## Fe3(PO4)2(OH)2 (barbosalite, natural mineral, minor Mn)
Experimental results
density: 3.6 g/cm³

## NaAlSi2O6 (monoclinic)
Experimental results
density: 3.3 g/cm³

## Zr (extruded)
Experimental results
density: 6.5 g/cm³

## Al2O3 (R-3c, α, whisker)
Experimental results
density: 4 g/cm³

## SrZnSiSe4 (orthorhombic, calculated from X-ray cell)
Experimental results
density: 4.5 g/cm³

## Ag2Te (hessite)
Experimental results
density: 8.5 g/cm³

## Sm5Si3O12N (P63, apatite type)
Experimental results
density: 6.1 g/cm³

## K2Cr2O7 (triclinic, 298 K)
Experimental results
density: 2.7 g/cm³